Reported measurements

When BaB2O4 (at 1014 nm, β, along c) is measured, the refractive index is 1.5433. Researchers measured MnCO3 (at 589 nm, rhodochrosite, in the basal plane) and found that its refractive index is 1.816. Researchers measured LiNb0.08Ta0.92O3 (at 900 nm, in the basal plane, 293 K) and found that its refractive index is 2.1557. When Ca(ClO)2 (at 589 nm, in the basal plane) is measured, the refractive index is 1.545.